Measured properties

Researchers measured CoNH4(PO3)3 (R3, rhombohedral) and found that its unit cell is a = 10.264 Å, c = 7.119 Å.

When MoB (α, tetragonal) is measured, the unit cell is a = 3.11 Å, c = 16.95 Å.

When YB66 (Fm-3c, cubic) is measured, the unit cell is a = 23.44 Å.

When Cr2GeC (MAX phase) is measured, the unit cell is a = 2.954 Å, c = 12.08 Å.

Researchers measured Fe2(OH)3Cl (hibbingite) and found that its unit cell is a = 6.31 Å, b = 9.2 Å, c = 7.1 Å.

When YCrB4 (298 K) is measured, the unit cell is c = 3.461 Å.

Researchers measured NiSi (B31) and found that its unit cell is a = 5.18 Å, b = 3.33 Å, c = 5.6 Å.

When ThNi5 (P6/mmm, CaCu5 type) is measured, the unit cell is c = 3.99 Å.

When CdTm4S7 (monoclinic) is measured, the unit cell is c = 11.42 Å.

Researchers measured AlB2 and found that its unit cell is a = 3.006 Å, c = 3.255 Å.

When Al4.07Si1.55V0.38O9.77 (powder, mullite, 8.7 wt% V2O3, formula from wt% analysis) is measured, the unit cell is a = 7.555 Å, b = 7.711 Å, c = 2.9 Å.

Researchers measured PrN (Fm-3m, rock salt) and found that its unit cell is a = 5.15 Å.

Researchers measured Si (Si (III), bcc, metastable at atmospheric pressure, recovered after decompression) and found that its unit cell is a = 6.62 Å.

When YBa2Cu3O7 (film, oxygen content 7-x, x not stated; Cu-rich film on MgO) is measured, the unit cell is c = 11.682 Å.

When W9Co3C4 (P63/mmc, κ-carbide) is measured, the unit cell is a = 7.826 Å, c = 7.826 Å.

When UFeGa (P-62m, Fe2P type, along a) is measured, the unit cell is a = 6.731 Å.